Values from experiment

Si3N4 (amorphous, film, silicon nitride film) | measured | Young's modulus 222 GPa
C (Fd-3m, polycrystal, diamond, CVD diamond, binder-free) | measured | Young's modulus 1180 GPa
Ag (Fm-3m, fcc (A1), 298 K) | measured | Young's modulus 81.89 GPa
B4C (fibre) | measured | Young's modulus 480 GPa
Al (along [100]) | measured | Young's modulus 63.4 GPa
SiC (ceramic, liquid phase sintered, with sintering additives) | measured | Young's modulus 420 GPa
Nb (1143 K) | measured | Young's modulus 90 GPa
AgCl0.5Br0.5 | measured | Young's modulus 20 GPa
Cu (approximate) | measured | Young's modulus 120 GPa
Ge (whisker, along its axis, 298 K) | measured | Young's modulus 133 GPa
CaB6 (293 K) | measured | Young's modulus 451.11 GPa
Sn | measured | Young's modulus 46 GPa
Al (Fm-3m, fcc, commercial purity, 99.5%, annealed) | measured | Young's modulus 69 GPa
Cu (polycrystal, hard-worked electrolytic tough pitch, 99.90+% Cu) | measured | Young's modulus 110 GPa
Al2O3 (ceramic, 99% alumina) | measured | Young's modulus 390 GPa
Al2O3 (ceramic, 99 wt% Al2O3) | measured | Young's modulus 382 GPa